{"formula": "(NH4)2CdNi(NO2)6", "source": "measured", "unit cell": "a = 10.41 Å"}
{"formula": "Bi2Sr2CaCu2O8.099 (film, 1.3e+21 carriers per cm³, underdoped; oxygen content inferred from Tc)", "source": "measured", "unit cell": "c = 30.87 Å"}
{"formula": "TbCo3B2 (1.5 K)", "source": "measured", "unit cell": "a = 8.75 Å, b = 5.05 Å, c = 3 Å"}
{"formula": "Rh12As7 (Cr12P7 type)", "source": "measured", "unit cell": "c = 3.66 Å"}
{"formula": "Sr2EuMoO6 (rock-salt-ordered double perovskite)", "source": "measured", "unit cell": "a = 5.82 Å, b = 5.86 Å, c = 8.25 Å"}
{"formula": "SbI3 (R-3, BiI3 type)", "source": "measured", "unit cell": "c = 20.89 Å"}
{"formula": "SnO (β)", "source": "measured", "unit cell": "a = 5.72 Å, b = 11.12 Å, c = 5 Å"}
{"formula": "CoSn1.5Te1.5 (trigonal)", "source": "measured", "unit cell": "c = 15.79 Å"}
{"formula": "NiFe2O4 (Fd-3m, spinel)", "source": "measured", "unit cell": "a = 8.36 Å"}
{"formula": "NbGe2 (P6222, CrSi2 type)", "source": "measured", "unit cell": "c = 6.78 Å"}
{"formula": "CdHo2S4 (Fd-3m, spinel, spinel form obtained at 700 C)", "source": "measured", "unit cell": "a = 11.17 Å"}
{"formula": "YbB6 (cubic, CsCl type)", "source": "measured", "unit cell": "a = 4.15 Å"}
{"formula": "FeO (Fm-3m, B1)", "source": "measured", "unit cell": "a = 4.33 Å"}
{"formula": "BiRhO3 (orthorhombic perovskite)", "source": "measured", "unit cell": "a = 5.35 Å, b = 5.81 Å, c = 7.78 Å"}
{"formula": "U (α)", "source": "measured", "unit cell": "a = 2.84 Å, b = 5.87 Å, c = 4.94 Å"}
{"formula": "Tl2CaBa2Cu2O8 (2122)", "source": "measured", "unit cell": "c = 29.3 Å"}
{"formula": "ZnMo6Se8 (R-3, rhombohedral, hexagonal axes)", "source": "measured", "unit cell": "a = 9.89 Å, c = 10.71 Å"}
{"formula": "Mg(BF4)2(H2O)6 (hexagonal)", "source": "measured", "unit cell": "a = 15.36 Å, c = 5.38 Å"}
{"formula": "MgTl (cP2)", "source": "measured", "unit cell": "a = 3.64 Å"}
{"formula": "BaCo0.4Fe11.6O18.6F0.4 (P63/mmc, magnetoplumbite, along c, 298 K)", "source": "measured", "unit cell": "c = 23.15 Å"}
{"formula": "NaAlSi3O8 (high-temperature albite)", "source": "measured", "unit cell": "a = 8.15 Å, b = 12.88 Å, c = 7.11 Å"}
{"formula": "AuGa2 (Fm-3m, fluorite type)", "source": "measured", "unit cell": "a = 6.08 Å"}
{"formula": "VC (face-centred cubic)", "source": "measured", "unit cell": "a = 4.17 Å"}
{"formula": "Ti2Mn (Fd-3m, E9_3)", "source": "measured", "unit cell": "a = 11.31 Å"}
{"formula": "Ta2O5 (hexagonal δ, PDF 18-1304 cell)", "source": "measured", "unit cell": "a = 7.24 Å, c = 11.61 Å"}
{"formula": "V (polycrystal, wire, before zinc uptake)", "source": "measured", "unit cell": "a = 3.03 Å"}
{"formula": "Ba12Bi24S48 (P63/m)", "source": "measured", "unit cell": "a = 25.27 Å, c = 4.18 Å"}
{"formula": "Ca4Al2O6Cl2(H2O)6 (AFm)", "source": "measured", "unit cell": "a = 5.73 Å, c = 41.23 Å"}
{"formula": "(NH4)2PbFe(NO2)6 (J2_1 or related cubic structure)", "source": "measured", "unit cell": "a = 10.39 Å"}
{"formula": "YBa1.5Sr0.5Cu3O7", "source": "measured", "unit cell": "a = 3.82 Å, b = 3.83 Å, c = 11.67 Å"}
{"formula": "LiHfSe2", "source": "measured", "unit cell": "a = 3.71 Å, c = 6.64 Å"}
{"formula": "CaCr2O4 (β)", "source": "measured", "unit cell": "a = 9.07 Å, b = 10.61 Å, c = 2.99 Å"}